| compound | thermal conductivity [W/(m K)], measured |
|---|---|
| Al6Si2O13 (ceramic, mullite, 11.4% porosity, 300 K) | 5.9 |
| CsI (223 K) | 1.4 |